Experimental results

Ti (IPTS-68 scale) by measurement -> melting point 1943 K
Tl by measurement -> melting point 570 K
PdCl2 (rhombohedral) by measurement -> melting point 952.15 K
SiO2 by measurement -> melting point 1989 K
Cs3NdI6 by measurement -> melting point 962 K
MgO (approximate) by measurement -> melting point 3072 K
Ba3B6Si2O16 by measurement -> melting point 1282 K
CaPb by measurement -> melting point 1223 K